Measured properties

As measured, KCN (298 K) is found to have a standard entropy of 128 J/(mol K).
As measured, TiO2 (P42/mnm, rutile, 298.15 K) is found to have a standard entropy of 50.62 J/(mol K).
Nb2O5 (298 K) was studied experimentally, and its standard entropy equals 137.33 J/(mol K).
CrB (298 K) was studied experimentally, and its standard entropy equals 24.1 J/(mol K).
As measured, Fe (298 K) is found to have a standard entropy of 27 J/(mol K).
ZnI2 (tetragonal) was studied experimentally, and its standard entropy equals 157 J/(mol K).
As measured, Al2SiO5 (Pnma, sillimanite, 298.15 K) is found to have a standard entropy of 95.4 J/(mol K).
PbO was studied experimentally, and its standard entropy equals 68.2 J/(mol K).
NaF (Fm-3m, rock salt (B1), 298 K) was studied experimentally, and its standard entropy equals 51.3 J/(mol K).
FeBr2 (298 K) was studied experimentally, and its standard entropy equals 140 J/(mol K).
ThSi (298 K) was studied experimentally, and its standard entropy equals 62.8 J/(mol K).
As measured, RbCl (cubic, 298 K) is found to have a standard entropy of 96 J/(mol K).
As measured, Fe2P (298 K) is found to have a standard entropy of 72.38 J/(mol K).
Ca3Al2O6 (cubic, 298 K) was studied experimentally, and its standard entropy equals 205 J/(mol K).
AlOOH (diaspore, 298 K) was studied experimentally, and its standard entropy equals 35.2 J/(mol K).
Mg2SiO4 (Pnma, forsterite, 298 K) was studied experimentally, and its standard entropy equals 95.14 J/(mol K).
Ti3O5 (298 K) was studied experimentally, and its standard entropy equals 129.4 J/(mol K).
BaSiO3 (298 K) was studied experimentally, and its standard entropy equals 104.6 J/(mol K).
Na2SO4 (298 K) was studied experimentally, and its standard entropy equals 149 J/(mol K).
Ba(ClO3)2 (298 K) was studied experimentally, and its standard entropy equals 231 J/(mol K).
As measured, AlSb (F-43m, sphalerite, 298 K) is found to have a standard entropy of 64.2 J/(mol K).
As measured, NaCl (halite, 298.15 K) is found to have a standard entropy of 72.1 J/(mol K).
VCl2 (298 K) was studied experimentally, and its standard entropy equals 97.1 J/(mol K).
MoCl5 (298 K) was studied experimentally, and its standard entropy equals 238.6 J/(mol K).